Laboratory data

Researchers measured V (Im-3m, bcc, 298 K) and found that its standard entropy is 29.3 J/(mol K). When Na (Im-3m, bcc, 298 K) is measured, the standard entropy is 51 J/(mol K). Researchers measured Dy (298 K) and found that its standard entropy is 75.59 J/(mol K). When Ag2Ga20S31 (298 K) is measured, the standard entropy is 1772 J/(mol K). When Th3N4 (298 K) is measured, the standard entropy is 178.7 J/(mol K). Researchers measured ThRh (orthorhombic, 298 K) and found that its standard entropy is 64.9 J/(mol K). Researchers measured GaBr3 (298.15 K) and found that its standard entropy is 179.9 J/(mol K). Researchers measured Sn(OH)2 (precipitated, 298 K) and found that its standard entropy is 155 J/(mol K). Researchers measured CaC2 (298.15 K) and found that its standard entropy is 70.3 J/(mol K). Researchers measured FeS2 (Pa-3, pyrite, 298 K) and found that its standard entropy is 53 J/(mol K). When Nb2C (β, S298 - S0, without zero-point entropy, 298 K) is measured, the standard entropy is 64.2 J/(mol K). When Mg(NO3)2 (cubic, 298 K) is measured, the standard entropy is 164 J/(mol K).